Experiment gives Cu2ZnSnS4 (highest reported, hole density 1e16-1e17 cm-3, Hall) a hole mobility of 35 cm²/(V s).